Laboratory data

formula	cohesive energy (experimental) [kJ/mol]
Bi (enthalpy of atomisation at 298 K, 298 K)	209.2
Os	788
W (standard enthalpy of atomization at 298 K, 298 K)	853.5
AgCl (enthalpy of atomisation at 298 K, 298 K)	533.3
Sr (molar heat of atomization)	164
Ba (atomisation enthalpy at 298 K, 298 K)	177.8
Ru (standard enthalpy of atomization)	650.6
Sb (sublimation enthalpy to monatomic gas at 298 K, 298 K)	262.3
Pd (standard atomisation enthalpy)	390
Ne (Fm-3m, fcc, extrapolated to 0 K and zero pressure)	1.88
C (Fd-3m, diamond, approximate; sublimation enthalpy to C atoms)	710
Gd (enthalpy of atomisation at 298.15 K, 298.15 K)	397.5
Ca (sublimation enthalpy)	178
Ge (heat of sublimation at 25 C, 298 K)	383.8
K (standard enthalpy of atomisation at 298.15 K, 298 K)	89.2
Ru (enthalpy of atomisation at 298 K, 298 K)	642.7